{"formula": "BeO (ceramic, 99.5% pure)", "source": "experimental", "thermal conductivity [W/(m K)]": 250}
{"formula": "Ba8Au16P30 (orthorhombic superstructure of type-I clathrate, total, nearly constant over 40-400 K, 298 K)", "source": "experimental", "thermal conductivity [W/(m K)]": 0.6}
{"formula": "Al (nominal value, 300 K)", "source": "experimental", "thermal conductivity [W/(m K)]": 220}
{"formula": "ZrB2 (polycrystal, pyrolytic CVD material, corrected to full density, 2423 K)", "source": "experimental", "thermal conductivity [W/(m K)]": 84}
{"formula": "Pd (99.99% pure bonding wire)", "source": "experimental", "thermal conductivity [W/(m K)]": 75}
{"formula": "VC (cubic)", "source": "experimental", "thermal conductivity [W/(m K)]": 10}
{"formula": "Sn (highest-purity specimen, 300 K)", "source": "experimental", "thermal conductivity [W/(m K)]": 67}
{"formula": "Be (polycrystal)", "source": "experimental", "thermal conductivity [W/(m K)]": 179}